The accepted value for the bandgap of BaZn(SeO3)2 is about 3.8 eV.

What is the bandgap of SeTh? It has none, as it is a metal.